Reported measurements

compound	electron mass (experimental) [m_e]
SiC (P63mc, film, 2e+14 carriers per cm³, 4H, n-type epitaxial layer, along M-K)	0.31
GaAs (2.5e+18 carriers per cm³, 4.2 K)	0.07